Values from experiment

Task: give the experimental result for ZrO2 (baddeleyite).
Answer: density 5.85 g/cm³

Task: give the experimental result for BaCa4Si16O36(OH)2(H2O)10 (macdonaldite).
Answer: density 2.27 g/cm³

Q: What density has been measured for Al (fibre)?
A: 2.7 g/cm³.

Task: give the experimental result for Na2PdO3 (hexagonal, α-NaFeO2 type, X-ray density).
Answer: density 4.92 g/cm³

Q: What density has been measured for NH4Cl (salmiac)?
A: 1.527 g/cm³.

Task: give the experimental result for Al2Se3 (P63mc, wurtzite).
Answer: density 3.91 g/cm³

Q: What density has been measured for Na2S2O3(H2O)5 (P21/c)?
A: 1.729 g/cm³.

Q: What density has been measured for MgBr2(H2O)6 (monoclinic, 298 K)?
A: 2 g/cm³.